Laboratory data

CdSnAs2 (reflectance spectra, 300 K) | experimental | band gap 0.3 eV
SrO (Fm-3m, NaCl type, approximate) | experimental | band gap 6.0 eV
K2Hg3Ge2S8 (monoclinic) | experimental | band gap 2.7 eV
YFeO3 | experimental | band gap 2.6 eV
TlSbS2 (indirect, reflectivity, 300 K) | experimental | band gap 1.6 eV
CdSe (P63mc, wurtzite, direct, 298 K) | experimental | band gap 1.7 eV
ZnO (film, Al-doped, n+ type, approximate) | experimental | band gap 3.3 eV
TiO2 (I41/amd, anatase, approximate value) | experimental | band gap 3.2 eV
CdTe | experimental | band gap 1.4 eV
MnO (298 K) | experimental | band gap 3.6 eV
GdBrH2 | experimental | band gap 2.7 eV
GaN (F-43m, 3C, gap at Gamma, 2 K) | experimental | band gap 3.2 eV
AlN (P63mc, wurtzite, 0 K) | experimental | band gap 6.1 eV
NiS2 (Pa-3, vaesite, approximate value, 300 K) | experimental | band gap 0.3 eV
La2Ti2O7 (powder) | experimental | band gap 3.8 eV
K2Ta2O6 (powder) | experimental | band gap 4.6 eV